Laboratory data

N (solid, 4.35 K) | experimental | density 1035 kg/m³
U3O8 | experimental | density 8390 kg/m³
W0.752Re0.248 (W-25 wt% Re, 293.15 K) | experimental | density 19800 kg/m³
Pd (1000 K) | experimental | density 11680 kg/m³
ZnS (hexagonal 6mm) | experimental | density 3980 kg/m³
ZnCO3 | experimental | density 4440 kg/m³
Te (hexagonal) | experimental | density 6236 kg/m³
Si3N4 (amorphous, 300 K) | experimental | density 2887 kg/m³
Pt (approximate) | experimental | density 21420 kg/m³
Si3N4 (amorphous, film, LPCVD, exact composition may vary) | experimental | density 3100 kg/m³
Ce2S3 (284 K) | experimental | density 5020 kg/m³
LiBr (298 K) | experimental | density 3450 kg/m³
Co (298 K) | experimental | density 8898 kg/m³
Ni (99.6% pure, 298 K) | experimental | density 8890 kg/m³
Fe (solid at melting point, 1809 K) | experimental | density 7270 kg/m³
MoB (tetragonal) | experimental | density 8670 kg/m³
Ne (solid, solid just below freezing point) | experimental | density 1442 kg/m³
Sm2Si2O7 (P41, 293 K) | experimental | density 5672 kg/m³
AuSn (δ) | experimental | density 11700 kg/m³
Zn2Gd8(SiO4)6O2 (P63/m) | experimental | density 6150 kg/m³
Al2O3 (R-3c, sapphire, 500 K) | experimental | density 3950 kg/m³
Ta2O5 (trigonal (rhombohedral) columbite type) | experimental | density 8200 kg/m³
S (Fddd, α, orthorhombic, A16, 273 K) | experimental | density 2047.7 kg/m³
NbSi2 (hexagonal) | experimental | density 5660 kg/m³
Ga2O3 (monoclinic) | experimental | density 5880 kg/m³
Gd | experimental | density 7895 kg/m³
Ca4Al2O7(H2O)13 (AFm) | experimental | density 2046 kg/m³
Cu0.7059Zn0.2941 (rolled) | experimental | density 8560 kg/m³
LiH (500 K) | experimental | density 755.1 kg/m³
Mg0.44Fe0.56O (magnesiowustite) | experimental | density 4847 kg/m³
Fe3O4 (Fd-3m, magnetite) | experimental | density 5000 kg/m³
Al (polycrystal, 99.8% commercial purity) | experimental | density 2700 kg/m³